With a band gap of 0.62 eV, distrontium iridium tetroxide is a semiconductor.

The band gap of Ir3Si5Y2 is 0 eV, as it is metallic.